Cs2MnCl4 (alpha, orthorhombic) | measured | magnetic order antiferromagnetic
Ba14MnBi11 (Ca14AlSb11 type) | measured | magnetic order antiferromagnetic
UPt3 (weak ordering, coexists with superconductivity) | measured | magnetic order antiferromagnetic
NdB6 (A-type collinear) | measured | magnetic order antiferromagnetic
Pr0.82Gd0.18B4 (ferromagnetic between 7.5 and 19.0 K) | measured | magnetic order antiferromagnetic
SmCo4BH2.5 | measured | magnetic order ferromagnetic
UPt3 (weak-moment, coexists with superconductivity) | measured | magnetic order antiferromagnetic
FePt3 (ordered alloy, two antiferromagnetic phases admixed) | measured | magnetic order antiferromagnetic
GdH0.1 (α, hcp) | measured | magnetic order ferromagnetic
Dy (transforms to helical antiferromagnetic order on heating) | measured | magnetic order ferromagnetic
MnCr2O4 | measured | magnetic order ferrimagnetic
NpCo2 (Fd-3m, cubic Laves phase (MgCu2 type)) | measured | magnetic order antiferromagnetic